Laboratory data

| formula | bulk modulus [GPa], measured |
|---|---|
| Al2O3 (α) | 253 |
| Fe3O4 (Fd-3m, magnetite, inverse spinel, adiabatic, VRH average from single-crystal constants) | 185.7 |
| C (Fd-3m, diamond, from single-crystal elastic constants) | 442 |
| As (298 K) | 63.1 |
| RbI (from single-crystal elastic constants, 300 K) | 11 |
| LiCl (298 K) | 31.5 |
| Al2O3 (R-3c, corundum, adiabatic) | 254 |
| Fe3.2Al1.6Si3.2O12 (majorite, isothermal, pressure derivative assumed 4) | 164.6 |
| MgSiO3 (Pnma, perovskite, adiabatic, 298 K) | 246.4 |
| Ho | 40.2 |
| PuO2 | 178 |
| CaF2 (from measured single-crystal elastic constants) | 86 |
| NaAl11O17 (ceramic, beta alumina, nominal composition) | 150 |
| NbSe2 | 41 |
| PbWO4 (I41/a, scheelite type) | 64 |
| Cr2O3 (R-3c, eskolaite, corundum type, 300 K) | 231 |
| CaCO3 (calcite, adiabatic, Voigt-Reuss-Hill average, 298 K) | 73.3 |
| Si (isotropic aggregate from single-crystal elastic data) | 97.9 |
| PbSe (cubic, from single-crystal elastic constants) | 54 |
| Cu2Mg | 88 |
| Ge | 71 |
| Ni2SiO4 (Fd-3m, γ (spinel), adiabatic) | 216 |
| AgMg (beta', 150 K) | 67.6 |
| InAs | 61 |
| MgSiO3 (perovskite, isothermal, K' = 4 assumed, hydrostatic to 8 GPa, 298 K) | 258 |
| CrF3 | 29.2 |
| NH4H2PO4 | 27.9 |
| NaF (298 K) | 45.6 |
| GaAs (F-43m, zincblende) | 75 |
| LaF3 (high-pressure phase) | 160.5 |
| AlN (P63mc, wurtzite) | 202 |
| SiO2 (P42/mnm, stishovite (rutile type), isothermal, pressure derivative 2.60) | 302 |